By experiment, one obtains for Cu0.9842Ga0.0158 an elastic constant C11 of 164.9 GPa.
Measurements on YNi2B2C (300 K) yield an elastic constant C11 of 284 GPa.